Laboratory data

GaP (maximum (intrinsic or purest) value, 300 K) by measurement -> hole mobility 135 cm²/(V s)
InSb (bulk, 300 K) by measurement -> hole mobility 750 cm²/(V s)
In0.53Ga0.47As (film, 4e+18 carriers per cm³, p-type, acceptor-implanted and annealed layer, approximate typical value) by measurement -> hole mobility 280 cm²/(V s)
HgTe (298 K) by measurement -> hole mobility 100 cm²/(V s)
PbS (intrinsic, 298 K) by measurement -> hole mobility 1000 cm²/(V s)
C (Fd-3m, diamond, 500 K) by measurement -> hole mobility 1000 cm²/(V s)
ZnO (film, 2.4e+15 carriers per cm³, p-type, Au-doped, on quartz) by measurement -> hole mobility 0.16 cm²/(V s)
Ge2Sb2Te5 (film, 3e+20 carriers per cm³, hexagonal, approximate, p-type, Hall, 298 K) by measurement -> hole mobility 30 cm²/(V s)